Experimental results

By experiment, one obtains for InNbO4 (P2/c, wolframite, to post-wolframite structure with eight-fold coordinated cations) a transition pressure of 10.8 GPa.
Measurements on Nd2O3 (P-3m1, A-type hexagonal, to monoclinic P21/m structure, approximate, 298 K) yield a transition pressure of 27 GPa.
By experiment, one obtains for NaCl (Fm-3m, B1, to B2, 1600 K) a transition pressure of 22 GPa.
By experiment, one obtains for CdTe (F-43m, powder, zincblende, to rocksalt (B1)) a transition pressure of 3.4 GPa.
Measurements on Lu (P63/mmc, hcp, to 9R) yield a transition pressure of 18 GPa.
Measurements on Ga (Ga-V (hR18), to Ga-III (tI2, In type), 298 K) yield a transition pressure of 14 GPa.
Measurements on Ca (Im-3m, bcc, to simple cubic (Ca III), 298 K) yield a transition pressure of 32 GPa.
Measurements on Si (I41/amd, beta-tin, to intermediate orthorhombic phase) yield a transition pressure of 14 GPa.